- Fe0.91C0.09 (martensite, against α-Fe; Fe without near C neighbours, for Fe, 65 K): isomer shift (experimental) 0.22 mm/s
- Eu2O3 (cubic, relative to EuF3/SmF3; second of two listed values, for Eu): isomer shift (experimental) 1.02 mm/s